{"formula": "CuI (β, for Cu, 652 to 677 K)", "source": "experimental", "activation energy of diffusion [eV]": 0.91}
{"formula": "GaAs (for Se, 1298 to 1473 K)", "source": "experimental", "activation energy of diffusion [eV]": 4.2}
{"formula": "InP (interstitial, for Cu)", "source": "experimental", "activation energy of diffusion [eV]": 0.69}
{"formula": "Fe (Im-3m, α (bcc), for C)", "source": "experimental", "activation energy of diffusion [eV]": 0.78056}
{"formula": "Nd2O3 (for O, 973 to 1273 K)", "source": "experimental", "activation energy of diffusion [eV]": 1.34}
{"formula": "NiO (lattice diffusion, via interstitials, for O)", "source": "experimental", "activation energy of diffusion [eV]": 5.6}
{"formula": "CdS (interdiffusion, Se fraction up to 0.01, saturated S2 pressure, for Se, 923 to 1273 K)", "source": "experimental", "activation energy of diffusion [eV]": 1.5}
{"formula": "SiO2 (amorphous, for H2O)", "source": "experimental", "activation energy of diffusion [eV]": 0.86}
{"formula": "Si (intrinsic Si, singly negative vacancy component, for Si)", "source": "experimental", "activation energy of diffusion [eV]": 4.54}
{"formula": "Ni (fcc, dilute limit, for D)", "source": "experimental", "activation energy of diffusion [eV]": 0.4}
{"formula": "Sb (for Sb)", "source": "experimental", "activation energy of diffusion [eV]": 1.7129}
{"formula": "Si (for O, 623 to 1523 K)", "source": "experimental", "activation energy of diffusion [eV]": 2.53}